Experimental results

Researchers measured ZnTh(NO3)6(H2O)8 (at 589 nm, greatest principal value) and found that its refractive index is 1.538. When NaCl (at 22300 nm) is measured, the refractive index is 1.3403. Researchers measured FeTa2O6 (P42/mnm, at 671 nm, tapiolite, in the basal plane) and found that its refractive index is 2.27. When Gd3Ga5O12 (Ia-3d, at 589 nm, garnet) is measured, the refractive index is 1.97. Researchers measured Y3Al5O12 (Ce-doped scintillator) and found that its refractive index is 1.82. Researchers measured AsI3(S8)3 (at 589 nm, along c) and found that its refractive index is 1.8636. When GaAs (infrared) is measured, the refractive index is 3.36. When C (Fd-3m, diamond) is measured, the refractive index is 2.35.